Measured properties

In the laboratory, InSb (F-43m, zinc blende, for Te, 573 to 773 K) shows a diffusion prefactor D0 of 1.7e-07 cm²/s.

In the laboratory, Al (for He, 573 to 823 K) shows a diffusion prefactor D0 of 1000 cm²/s.

According to lab measurements, Ni (Fm-3m, fcc, self-diffusion, for Ni, 973 to 1373 K) has a diffusion prefactor D0 of 1.7 cm²/s.

In the laboratory, Ti (Im-3m, β, below about 1200 C, for Fe) shows a diffusion prefactor D0 of 0.008 cm²/s.

According to lab measurements, InP (for Co) has a diffusion prefactor D0 of 90 cm²/s.

According to lab measurements, Fe0.73Ni0.247V0.023 (for Fe, 1273 to 1473 K) has a diffusion prefactor D0 of 0.035 cm²/s.

According to lab measurements, Cu0.13Ni0.87 (polycrystal, for Cu, 1323 to 1633 K) has a diffusion prefactor D0 of 1.5 cm²/s.

In the laboratory, Ge (interstitial diffusion, for He) shows a diffusion prefactor D0 of 0.0061 cm²/s.

In the laboratory, MgO (for Fe, 1273 to 2123 K) shows a diffusion prefactor D0 of 8.83e-05 cm²/s.

In the laboratory, Ta (polycrystal, for S, 1970 to 2110 K) shows a diffusion prefactor D0 of 0.01 cm²/s.

In the laboratory, Ni (self-diffusion in pure Ni, for Ni) shows a diffusion prefactor D0 of 1.3 cm²/s.

In the laboratory, Ti (alpha, for Ni, in the basal plane, 877 to 1100 K) shows a diffusion prefactor D0 of 0.054 cm²/s.

According to lab measurements, Ag0.9982Sn0.0018 (polycrystal, for Ag, 973 to 1123 K) has a diffusion prefactor D0 of 0.13 cm²/s.

According to lab measurements, UO2 (for U, 1723 to 1973 K) has a diffusion prefactor D0 of 1.2 cm²/s.

In the laboratory, Zr0.9865Fe0.0135 (polycrystal, for Zr, 1218 to 1518 K) shows a diffusion prefactor D0 of 0.0021 cm²/s.

According to lab measurements, MgO (for Ca, 1183 to 1973 K) has a diffusion prefactor D0 of 2.95e-05 cm²/s.